Reported measurements

TiSi2 (at 1549.8 nm, C54, along b) by measurement -> extinction coefficient 4.017
Au (film, at 1000 nm, evaporated, annealed at 400 C, 293 K) by measurement -> extinction coefficient 6.71
Cr5Si3 (film, at 12398 nm, polycrystalline film) by measurement -> extinction coefficient 16.09
ReSi1.75 (at 399.9 nm) by measurement -> extinction coefficient 2.373
Au (at 2000 nm) by measurement -> extinction coefficient 12.5
Zn (at 668 nm, bulk metal) by measurement -> extinction coefficient 5.08
Au (at 200 nm, 298 K) by measurement -> extinction coefficient 1.151
Au (at 441 nm, electrolytic) by measurement -> extinction coefficient 1.85
Al (at 500 nm) by measurement -> extinction coefficient 6.08
Bi (at 630 nm, bulk metal) by measurement -> extinction coefficient 3.93
Pb (at 800 nm) by measurement -> extinction coefficient 4.24
Mo (at 622 nm, bulk sample) by measurement -> extinction coefficient 3.01
Ge (film, at 161 nm, evaporated) by measurement -> extinction coefficient 1.46
Mn (at 406 nm) by measurement -> extinction coefficient 2.47
Pd2Si (at 1549.8 nm, hexagonal, in the basal plane) by measurement -> extinction coefficient 5.141
Ni (at 690 nm, 298 K) by measurement -> extinction coefficient 4